Laboratory data

[lab-measured] Li2SiO3 (293 to 873 K): linear thermal expansion coefficient = 11 10⁻⁶/K
[lab-measured] CsI (Pm-3m, 300 K): linear thermal expansion coefficient = 48.6 10⁻⁶/K